Laboratory data

## LiNbO3 (effective value for high-frequency thickness-mode transducer, along a)
Experimental results
static permittivity: 44

## PbF2
Experimental results
static permittivity: 29

## CaSiO3 (wollastonite)
Experimental results
static permittivity: 6.6

## (PbMg0.3333Nb0.6667O3)0.71(PbTiO3)0.29 (eps33, constant stress, along poling axis)
Experimental results
static permittivity: 5500

## Al2O3 (ceramic, at 10 MHz, 99.5% pure, density 3.86 g/cm3, 298 K)
Experimental results
static permittivity: 9.6

## LiI (300 K)
Experimental results
static permittivity: 17

## BaTiO3 (ceramic, poled, perpendicular to poling axis, clamped)
Experimental results
static permittivity: 1120

## SiO2 (amorphous, low frequency)
Experimental results
static permittivity: 3.8

## Ba3MnTa2O9 (complex perovskite, at microwave frequency)
Experimental results
static permittivity: 32

## AlN (ceramic, sintered substrate)
Experimental results
static permittivity: 8.9

## Ca5Ta2Ti0.6Hf0.4O12 (ceramic, at 4.4 GHz)
Experimental results
static permittivity: 34

## KMg3AlSi3O10(OH)2 (phlogopite, natural amber mica, above 1 MHz)
Experimental results
static permittivity: 5.6

## ZnO (film, effective value for high-frequency thickness-mode transducer, along c)
Experimental results
static permittivity: 8.8

## TiO2 (ceramic, approximate)
Experimental results
static permittivity: 110

## BN (amorphous, film, at 1 MHz, glassy, deposited from B2H6 and NH3 at 800 C, 298 K)
Experimental results
static permittivity: 3.7

## Mg1.8Ni0.2Al4Si5O18 (ceramic, cordierite, at microwave frequency)
Experimental results
static permittivity: 6.2

## Tm2BaCuO5 (ceramic, microwave frequency)
Experimental results
static permittivity: 13

## NH4H2AsO4 (constant stress, in the basal plane)
Experimental results
static permittivity: 75

## CaNb2O6 (ceramic, microwave frequency (GHz))
Experimental results
static permittivity: 19

## MgO (amorphous, film, MBE film on Si(001), density about 10% below bulk)
Experimental results
static permittivity: 8.7

## TiO2 (ceramic, at 6 GHz, commercial grade D-100, 298 K)
Experimental results
static permittivity: 96

## Bi0.5Na0.5TiO3 (ceramic, perovskite, rhombohedral, at 100 kHz, 95% dense, 298 K)
Experimental results
static permittivity: 705

## SiO2 (quartz, at 35 GHz, in the basal plane)
Experimental results
static permittivity: 4.4

## KTa0.988Nb0.012O3 (0.3 K)
Experimental results
static permittivity: 9900